Experimental results

## Na2B4O7(H2O)5 (R32, at 589 nm, tincalconite, along c)
Lab-measured results
refractive index: 1.474

## KNO3 (at 589 nm, saltpeter, least principal value)
Lab-measured results
refractive index: 1.335

## Na2S2O6(H2O)2 (yellow light, greatest principal value)
Lab-measured results
refractive index: 1.5185

## ZrSiO4 (at 589 nm, zircon (high), mean of highest and lowest indices)
Lab-measured results
refractive index: 1.95

## Ca4Al6(SO4)O12 (I4132, at 589 nm, ye'elimite)
Lab-measured results
refractive index: 1.568

## Be3Al2Si6O18 (at 589 nm, beryl, synthetic, pink core and green rind, probably Cr and Mn doped, along c)
Lab-measured results
refractive index: 1.559

## SrSO4 (at 687 nm, celestine, greatest principal value, 291 K)
Lab-measured results
refractive index: 1.6266

## (NH4)2Cd(NH3)2(H2O)2(SO4)2 (at 589 nm, greatest principal value)
Lab-measured results
refractive index: 1.514

## Zn(AsO3OH)(H2O) (P-1, at 589 nm, koritnigite, least principal value)
Lab-measured results
refractive index: 1.632

## Cu(IO3)2 (at 589 nm, α, middle principal value)
Lab-measured results
refractive index: 1.94

## Nd0.05Gd0.95Al3(BO3)4 (at 632.8 nm, in the basal plane)
Lab-measured results
refractive index: 1.7733

## Ge (mid-infrared, rounded value)
Lab-measured results
refractive index: 4